Experimental results

In the laboratory, K shows a melting point of 335.1 K. In the laboratory, GeH4 shows a melting point of 108.15 K. In the laboratory, VO2 (tetragonal) shows a melting point of 1819 K. In the laboratory, Si(CNS)4 shows a melting point of 417 K.